When PtAs2 (pyrite type, for As-As, 298 K) is measured, the bond length is 2.42 Å. Researchers measured GeTe (crystalline, approximate value, for Ge-Te) and found that its bond length is 3 Å.